- Cu (electrolytic, 573 K): thermal conductivity (measured) 381 W/(m K)
- TiO2 (1273 K): thermal conductivity (measured) 3.4 W/(m K)
- Al2O3 (ceramic, 99.9% purity, 293 K): thermal conductivity (measured) 40 W/(m K)
- SiO2 (quartz, along c, 422 K): thermal conductivity (measured) 8.4 W/(m K)